Reported measurements

## BaMgF4 (at 1064 nm, d15)
Experimental results
second-harmonic coefficient: 0.023 pm/V

## Se (point group 32, d11)
Experimental results
second-harmonic coefficient: 150 pm/V